{"formula": "Hg (solid, 233 K)", "source": "measured", "linear thermal expansion coefficient [10⁻⁶/K]": 40}
{"formula": "ZnS (polycrystal, hot-pressed)", "source": "measured", "linear thermal expansion coefficient [10⁻⁶/K]": 6.6}
{"formula": "Al2O3 (ceramic, about 99.6% pure alumina substrate, 298 to 1073 K)", "source": "measured", "linear thermal expansion coefficient [10⁻⁶/K]": 8.2}
{"formula": "Mo (annealed, mean over range, 293 to 1273 K)", "source": "measured", "linear thermal expansion coefficient [10⁻⁶/K]": 6.5}
{"formula": "Bi2Sr2CaCu2O8 (polycrystal, no preferred orientation, 293 K)", "source": "measured", "linear thermal expansion coefficient [10⁻⁶/K]": 12}
{"formula": "ZrC (2273 K)", "source": "measured", "linear thermal expansion coefficient [10⁻⁶/K]": 8.2}
{"formula": "TiB2 (hexagonal)", "source": "measured", "linear thermal expansion coefficient [10⁻⁶/K]": 8.2}
{"formula": "SiC (ceramic, 298 to 373 K)", "source": "measured", "linear thermal expansion coefficient [10⁻⁶/K]": 3.8}
{"formula": "Al (423 K)", "source": "measured", "linear thermal expansion coefficient [10⁻⁶/K]": 24}
{"formula": "Ce0.5Dy0.5O1.75 (Fm-3m, fluorite, 293 to 1473 K)", "source": "measured", "linear thermal expansion coefficient [10⁻⁶/K]": 11.77}
{"formula": "Al2SiO4F2 (topaz, along c)", "source": "measured", "linear thermal expansion coefficient [10⁻⁶/K]": 5.9}
{"formula": "Y2W3O12 (298 to 1200 K)", "source": "measured", "linear thermal expansion coefficient [10⁻⁶/K]": -7.34}
{"formula": "BN (P63mc, wurtzite, along c, 300 K)", "source": "measured", "linear thermal expansion coefficient [10⁻⁶/K]": 2.7}
{"formula": "Al2O3 (ceramic, 99+% alumina, sintered, 298 to 1272 K)", "source": "measured", "linear thermal expansion coefficient [10⁻⁶/K]": 8.46}
{"formula": "Sb (mean from 0 °C, along c, 273.15 to 323.15 K)", "source": "measured", "linear thermal expansion coefficient [10⁻⁶/K]": 16}
{"formula": "BaB2Si2O8 (powder, maleevite, along b, 303 to 1173 K)", "source": "measured", "linear thermal expansion coefficient [10⁻⁶/K]": 5}
{"formula": "FeO (wustite, 973 K)", "source": "measured", "linear thermal expansion coefficient [10⁻⁶/K]": 17}
{"formula": "ZrV1.6P0.4O7 (Pa-3, ceramic, cubic, mean, above transition, 372 to 750 K)", "source": "measured", "linear thermal expansion coefficient [10⁻⁶/K]": -4.33}
{"formula": "FeCr2O4 (chromite, 298 to 1273 K)", "source": "measured", "linear thermal expansion coefficient [10⁻⁶/K]": 8.93}
{"formula": "SiC (ceramic, hot-pressed, over 98% dense, 298 to 1273 K)", "source": "measured", "linear thermal expansion coefficient [10⁻⁶/K]": 4.5}
{"formula": "ZrW2O8 (β (cubic), 430 to 950 K)", "source": "measured", "linear thermal expansion coefficient [10⁻⁶/K]": -4.9}
{"formula": "V3N (300 to 1373 K)", "source": "measured", "linear thermal expansion coefficient [10⁻⁶/K]": 8.1}
{"formula": "GaAs (approximate value)", "source": "measured", "linear thermal expansion coefficient [10⁻⁶/K]": 6}
{"formula": "Zr (along c, 200 K)", "source": "measured", "linear thermal expansion coefficient [10⁻⁶/K]": 6.55}